Values from experiment

TiAl (γ, 294 K) was studied experimentally, and its Young's modulus equals 155 GPa.